Reported measurements

composition & method & standard entropy [J/(mol K)] \\
\hline
CdSb (orthorhombic, 298 K) & experiment & 92.9 \\
KIO3 (P1, triclinic, 298 K) & experiment & 151.4 \\
CuBr2 (298.15 K) & experiment & 129 \\
KAl2(AlSi3O10)(OH)2 (muscovite, 298.15 K) & experiment & 287.86 \\
Ag2SeO3 (derived from formation enthalpy and Gibbs energy, 298 K) & experiment & 216.77 \\
PbCl2 (Pnma, PbCl2 type, 298 K) & experiment & 136 \\
Li2Se (298 K) & experiment & 71.2 \\
CaSO4 (alpha soluble) & experiment & 108.37 \\
B (β-rhombohedral, 298 K) & experiment & 5.86 \\
SnS2 (298 K) & experiment & 87.5 \\
As (R-3m, gray, 298 K) & experiment & 35.1 \\
Fe3O4 (α, 298 K) & experiment & 146.4 \\
V (Im-3m, bcc, 298 K) & experiment & 30.89 \\
C (graphite, 298 K) & experiment & 5.71 \\
CaSO4 (298 K) & experiment & 106.5 \\
NiCl2 (298 K) & experiment & 98.16 \\